composition & method & unit cell \\
\hline
Cu1.70Fe0.05S ((FCC)1, metastable, coexisting with other modifications, 293 K) & experiment & a = 5.55 Å \\
ZnAl2O4 (Fd-3m, gahnite, spinel, 299 K) & experiment & a = 8.08 Å \\
CrTe (P63/mmc, NiAs type, composition may deviate from nominal) & experiment & a = 3.96 Å, c = 6.16 Å \\
SeCl4 (α) & experiment & a = 16.43 Å \\
Au2MnAl (Pm-3m, powder, CsCl type, quenched, no superlattice lines, 296 K) & experiment & a = 3.18 Å \\
CuSi2P3 (F-43m, E1, F-43m) & experiment & a = 5.25 Å \\
TmOsB2 (orthorhombic LuRuB2 type) & experiment & a = 5.82 Å, b = 5.26 Å, c = 6.33 Å \\
NaCN (Fm-3m, B1) & experiment & a = 5.89 Å \\
Cs2LiLuCl6 (6L (HT-K2LiAlF6 type)) & experiment & a = 7.39 Å, c = 18.21 Å \\
Cu7.33Pb1.33Bi11.33S22 (padĕraite) & experiment & a = 17.57 Å, b = 3.94 Å, c = 28.42 Å \\
TiTe2 (P-3m1, CdI2 type) & experiment & c = 6.49 Å \\
Na3HSiO4(H2O) (296 K) & experiment & a = 7.9 Å, b = 5.96 Å, c = 11.14 Å \\